Values from experiment

| compound | Young's modulus [GPa], experimental |
|---|---|
| InP (F-43m, zincblende, from measured elastic constants, along [001], 300 K) | 61.06 |
| Pd (293 K) | 123.6 |
| Er | 65.9 |
| Ta2Be17 (1144 K) | 276 |
| SiC (ceramic, hot pressed) | 430 |
| Si (whisker, along its axis, 293 K) | 180 |
| GeO2 (amorphous) | 43 |
| Al (polycrystal, typical value, >99% purity, 298 K) | 70 |
| Cu (polycrystal, standard annealed copper wire) | 117 |
| Ti (polycrystal, commercial purity, unalloyed grades, 700 K) | 77.2 |
| Fe75P15C10 (amorphous, magnetically saturated, 298 K) | 150 |
| SiC (F-43m, film, 3C, undoped, 297 K) | 392 |
| Mn (polycrystal, α, annealed, 473 K) | 186 |
| Si ((100) face, indentation modulus of substrate reached through thin Ni film) | 177 |
| Cu (298 K) | 116 |
| MoS2 (monolayer, single layer, approximate, in the basal plane) | 270 |